Laboratory data

As measured, TlNO3 (at 589 nm, orthorhombic, middle principal value) is found to have a refractive index of 1.9.
As measured, NaClO4 (Cmcm, at 589 nm, orthorhombic (H0_1), middle principal value) is found to have a refractive index of 1.5.
Si3N4 (amorphous, at 496 nm) was studied experimentally, and its refractive index equals 2.
As measured, NaCr(SiO3)2 (at 589 nm, least principal value) is found to have a refractive index of 1.7.
As measured, Ba2NaNb5O15 (at 633 nm, orthorhombic tungsten bronze, n_z, least principal value) is found to have a refractive index of 2.2.
As measured, Cu (at 405 nm) is found to have a refractive index of 1.3.
Mg1.8Fe0.2SiO4 (at 589 nm, olivine, gem peridot, about 10% Fe, typical value, middle principal value) was studied experimentally, and its refractive index equals 1.7.
As measured, MgAl2O4 (Fd-3m, at 671 nm, spinel, natural, pink) is found to have a refractive index of 1.7.
As measured, Sb2S3 (film, representative value for 1-8 um) is found to have a refractive index of 2.7.
Si (at 530 nm, 300 K) was studied experimentally, and its refractive index equals 4.2.
As measured, NH4Al(SO4)2(H2O)12 (at 589 nm, tschermigite) is found to have a refractive index of 1.5.
As measured, LiYF4 (at 546.1 nm, undoped, in the basal plane) is found to have a refractive index of 1.5.
Pb2SO4F2 (at 589 nm, least principal value) was studied experimentally, and its refractive index equals 1.9.
As measured, LuF3 (at 589 nm, middle principal value) is found to have a refractive index of 1.6.
As measured, As2S3 (amorphous, at 8000 nm) is found to have a refractive index of 2.4.
As measured, SiO2 (quartz, at 3 GHz, in the basal plane, 295 K) is found to have a refractive index of 2.1.
Fe2(SO4)3 (at 589 nm, biaxial form, greatest principal value) was studied experimentally, and its refractive index equals 1.8.
InSb (at 10000 nm) was studied experimentally, and its refractive index equals 4.
Y2O3 (at 540 nm) was studied experimentally, and its refractive index equals 1.9.
As measured, CaCO3 (at 589 nm, vaterite, greatest principal value) is found to have a refractive index of 1.6.
As measured, Cu4Zn8(TeO3)3(OH)18 (P6322, at 589 nm, quetzalcoatlite, in the basal plane) is found to have a refractive index of 1.8.
CaV2O6(H2O)4 (at 589 nm, rossite, artificial crystals, middle principal value) was studied experimentally, and its refractive index equals 1.8.
CdS (P63mc, at 10600 nm, greenockite, in the basal plane) was studied experimentally, and its refractive index equals 2.2.
ZrO2 (at 550 nm, cubic, bulk material) was studied experimentally, and its refractive index equals 2.2.
As measured, FeWO4 (P2/c, at 671 nm, ferberite, greatest principal value) is found to have a refractive index of 2.4.
As measured, Co (at 633 nm, in the basal plane) is found to have a refractive index of 2.3.
As measured, Li2SiF6(H2O)2 (at 589 nm) is found to have a refractive index of 1.3.
As measured, Pb5(VO4)3Cl (P63/m, at 589 nm, vanadinite, in the basal plane) is found to have a refractive index of 2.4.
Ca3Al2Si3O12 (grossular garnet, natural mineral) was studied experimentally, and its refractive index equals 1.7.
Al12(VO)2V6O35(H2O)30 (at 589 nm, satpaevite, middle principal value) was studied experimentally, and its refractive index equals 1.7.
As measured, NaCaB5O9(H2O)5 (P21/c, at 589 nm, probertite, least principal value) is found to have a refractive index of 1.5.
Mn2AsO4(OH) (at 589 nm, eveite, orthorhombic crystal) was studied experimentally, and its refractive index equals 1.7.